Laboratory data

CdS (P63mc, wurtzite, 298 K) | measured | density 4.8261 g/cm³
Na0.2Ca0.8Al1.8Si2.2O8 (plagioclase (bytownite)) | measured | density 2.73 g/cm³
TaC (ceramic, 298 K) | measured | density 14.5 g/cm³
PdPS (Pbcn, directly measured) | measured | density 5.13 g/cm³
CoAs2 | measured | density 7.4 g/cm³
Al(OH)3 (P1, nordstrandite) | measured | density 2.42 g/cm³
AgCl (Fm-3m, cerargyrite, NaCl type) | measured | density 5.5 g/cm³
CaFeSi2O6 (C2/c, hedenbergite, calculated from X-ray cell) | measured | density 3.64 g/cm³